Measured properties

SnO2 (in the basal plane) was studied experimentally, and its electronic permittivity equals 3.785.
As measured, SiC (15R, in the basal plane, 300 K) is found to have an electronic permittivity of 6.52.